Experimental results

formula & method & heat capacity [J/(mol K)] \\
\hline
Bi2Te3 (R-3m, tetradymite, 300 K) & experiment & 124 \\
Sb2S3 (300 K) & experiment & 124 \\
Nb (Im-3m, bcc, 273 K) & experiment & 25.166 \\
La (300 K) & experiment & 26.4 \\